Values from experiment

[experimental] ZnS (F-43m, zincblende): static permittivity = 8.4
[experimental] YPO4 (I41/amd, xenotime, natural mineral): static permittivity = 8.1
[experimental] RbF (300 K): static permittivity = 6.5
[experimental] Ba0.8Sr0.2TiO3 (film, 400 nm sol-gel film on Pt/Ti/SiO2/Si): static permittivity = 400
[experimental] LaLuO3 (amorphous, film, approximate, deposited at 450 C): static permittivity = 30
[experimental] NaBr (300 K): static permittivity = 6.3
[experimental] SrTiO3 (bulk value): static permittivity = 300
[experimental] Ba2Ti9O20 (ceramic, at about 4 GHz, commercial substrate): static permittivity = 40
[experimental] PrBi4Ti3FeO15 (298 K): static permittivity = 175
[experimental] Al2O3 (ceramic, at 912 MHz, sintered, density 3.85 g/cm3, 1703 K): static permittivity = 12
[experimental] SiO2 (quartz, in the basal plane): static permittivity = 4.6
[experimental] BaTiO3 (film, evaporated ferroelectric thin film): static permittivity = 820
[experimental] Ba2NaNb5O15 (along b, 298 K): static permittivity = 242
[experimental] ZnO (P63mc, wurtzite, in the basal plane): static permittivity = 7.8
[experimental] Be3Al2Si6O18 (beryl, radio frequencies, natural mineral, along c): static permittivity = 6.2
[experimental] CdSe (component for longitudinal acoustic mode, 300 K): static permittivity = 10
[experimental] (Pb0.5Ca0.5)0.98Nd0.02(Fe0.5Nb0.5)O3 (ceramic, at microwave frequency): static permittivity = 110
[experimental] KAl2(AlSi3O10)(OH)2 (muscovite, 100 Hz to 100 MHz, natural clear ruby mica, 299 K): static permittivity = 5.4
[experimental] C (Fd-3m, diamond, radar frequency): static permittivity = 5.6
[experimental] TiO2 (ceramic, at 1 MHz, sintered, density 4.0 g/cm3): static permittivity = 85
[experimental] RbHSO4 (epsilon33, at 100 kHz, along x3, 298 K): static permittivity = 10
[experimental] La2MgTiO6 (complex perovskite, at microwave frequency): static permittivity = 28
[experimental] LiNbO3 (along X): static permittivity = 44
[experimental] KNO3 (at 60 MHz, 298 K): static permittivity = 5